Values from experiment

Experiment gives DyCoO3 (powder, fit below 365 K) a Curie-Weiss temperature of -3 K.
Experiment gives MnCl2 a Curie-Weiss temperature of 3 K.